In the laboratory, Sb2S3 (at 589 nm, stibnite, orange light, near D line, along c) shows an extinction coefficient of 0.635. In the laboratory, LiNbO3 (at 190.7 nm, along c) shows an extinction coefficient of 1.26. In the laboratory, Ni (film, at 1670 nm, evaporated) shows an extinction coefficient of 6.16. In the laboratory, Rh (at 400 nm, bulk) shows an extinction coefficient of 3.91. According to lab measurements, InAs (at 195 nm, cubic) has an extinction coefficient of 2.12. In the laboratory, InAs (at 193 nm, 298 K) shows an extinction coefficient of 2.1. In the laboratory, GaP (at 310 nm) shows an extinction coefficient of 2.171. According to lab measurements, GaAs (at 826.6 nm, pseudo-optical function, no overlayer correction) has an extinction coefficient of 0.059. In the laboratory, Si (at 14710 nm) shows an extinction coefficient of 0.000125. In the laboratory, InSb (at 488 nm) shows an extinction coefficient of 2.19. In the laboratory, NaCl (film, at 60000 nm) shows an extinction coefficient of 7.51. In the laboratory, InSb (at 365 nm, 300 K) shows an extinction coefficient of 2.15.